Laboratory data

EuSe | measured | Néel temperature 4.58 K
HoNi2B2C (I4/mmm, LuNi2B2C type, approximate) | measured | Néel temperature 6 K
Mn3GaN (film, antiperovskite, 30 nm film on LSAT, approximate) | measured | Néel temperature 345 K
CuMnSb (F-43m, C1_b half-Heusler) | measured | Néel temperature 55 K